As measured, Fe (δ, high-temperature phase) is found to have a density of 7.3 g/cm³.
As measured, Ca3Al2O6(H2O)6 (293 K) is found to have a density of 2.52 g/cm³.
As measured, NaPO3 (sodium polyphosphate (NaPO3)n) is found to have a density of 2.48 g/cm³.
Ho (293 K) was studied experimentally, and its density equals 8.797 g/cm³.
As measured, Zr (hcp, 293 K) is found to have a density of 6.53 g/cm³.
CuFeSe2 (Pm-3m, eskebornite, calculated from X-ray cell) was studied experimentally, and its density equals 5.44 g/cm³.
BaBr2 (listed as specific gravity) was studied experimentally, and its density equals 4.781 g/cm³.
As measured, KCu7TeO4(SO4)5Cl (P4/ncc, nabokoite, measured specific gravity, zoned natural crystals) is found to have a density of 4.18 g/cm³.
La2O3 was studied experimentally, and its density equals 6.51 g/cm³.
As measured, Ti (α (hexagonal)) is found to have a density of 4.5 g/cm³.
Mn2O3 was studied experimentally, and its density equals 4.9 g/cm³.
H2MoO4 was studied experimentally, and its density equals 3.112 g/cm³.
As measured, Ca2B6O11(H2O)5 (colemanite, from specific gravity) is found to have a density of 2.42 g/cm³.
As measured, Ba6Ge25 (X-ray density from lattice parameters) is found to have a density of 5.68 g/cm³.
As measured, N2 (solid, 8 K) is found to have a density of 1.032 g/cm³.
As measured, Eu2GeS4 (monoclinic, calculated from X-ray cell) is found to have a density of 4.89 g/cm³.